[measured] Ce3Al (Pm-3m, β, Cu3Au type): magnetic order = antiferromagnetic
[measured] CeO0.4F0.6BiS2 (low temperature, coexists with superconductivity): magnetic order = ferromagnetic
[measured] CuCr2Se3Br: magnetic order = ferromagnetic
[measured] Mn (I-43m, α, A12, complex structure): magnetic order = antiferromagnetic
[measured] MnF2 (P42/mnm, rutile, easy axis along c): magnetic order = antiferromagnetic
[measured] La2CuO4 (undoped parent compound, Mott insulator): magnetic order = antiferromagnetic
[measured] SmNi3CoB (metamagnetic transition at lower temperature): magnetic order = ferromagnetic
[measured] Bi0.5Ca0.25Pb0.25Fe0.5Mn0.25Ti0.25O3 (ceramic, double perovskite, spin-frustrated): magnetic order = ferromagnetic
[measured] MnGa: magnetic order = ferromagnetic
[measured] Dy (helical above 85 K): magnetic order = ferromagnetic
[measured] BaFe2As2 (collinear stripe spin-density wave): magnetic order = antiferromagnetic
[measured] La2CoO4: magnetic order = antiferromagnetic